Values from experiment

| formula | Vickers hardness [kgf/mm²], lab-measured |
|---|---|
| Ni (commercial purity, annealed) | 130 |
| Si3N4 (ceramic, commercial dense grade) | 1800 |
| ZrO2 (1073 K) | 350 |
| Si3N4 (amorphous, film, 350 nm film, ion-beam-assisted deposition) | 1200 |
| C (diamond) | 8000 |
| Mo0.961Hf0.039 (186 K) | 345 |
| Ru (annealed) | 220 |
| TiC0.53 (film, 50 g load) | 2000 |
| TiC (film, CVD coating about 10 um thick on hardened tool steel, nominal value) | 3800 |
| NbN (approximate, bulk or coating) | 1400 |
| Ni (film, electrodeposited coating, 200 g load) | 211 |
| HfAl3 (phase particles in Al-rich matrix of Al-Hf alloy) | 480 |
| Ni3Al (polycrystal, with 0.5 at.% Hf and 500 wt ppm B, powder hot pressed at 1300 C, microhardness, 298 K) | 225 |
| Si3N4 (ceramic, pressure-sintered engineering ceramic with sintering aids) | 1600 |
| Pt0.9675Ni0.0325 (polycrystal) | 65 |
| Tm (10 kg load) | 48 |
| Ti0.7Nb0.3 (annealed and quenched, read from smoothed curve through data) | 155 |
| Ca5(PO4)3F (apatite) | 540 |
| Ti (polycrystal, plasma e-beam melted ingot; 307 ppm O, 24 ppm H, 220 ppm C) | 190 |
| VB2 (hexagonal) | 2800 |
| Ni0.775W0.225 (amorphous, film, as-electrodeposited) | 685 |
| B4C (ceramic, hot pressed) | 3200 |
| Ce (fcc) | 24 |
| Ir (1073 K) | 112 |
| Eu3Ga5O12 (Ia-3d, (111) face, garnet) | 1150 |
| Al2O3 (ceramic, 500 g load, commercial cutting grade) | 1700 |
| Fe7S8 (pyrrhotite, anisotropic sections) | 248 |
| Mo0.628W0.372 (300 K) | 228 |
| Ge0.76Sn0.24Se5 (amorphous, 100 g load) | 100 |
| CdS (P63mc, greenockite, wurtzite type, 25 g load, natural mineral) | 98 |
| SiC (load 0.05 kgf, 293 K) | 3200 |
| ZrB2 (film, plasma-sprayed coating, 0.1 kgf load, depends strongly on spraying conditions) | 965 |